Measured properties

H2Te | measured | heat of fusion 4.2 kJ/mol
Ni | measured | heat of fusion 17.56 kJ/mol
K2O (crI) | measured | heat of fusion 27 kJ/mol
WOF4 (C2/m) | measured | heat of fusion 5 kJ/mol
H2O (ice) | measured | heat of fusion 5.979 kJ/mol
Ba | measured | heat of fusion 7.7 kJ/mol
SF6 (I) | measured | heat of fusion 5.021 kJ/mol
K2CrO4 | measured | heat of fusion 29 kJ/mol